Some typical values of the band-gap energy are 0.82 eV for Mg₃Sb₂ and 8.8 eV for MgSiO₃.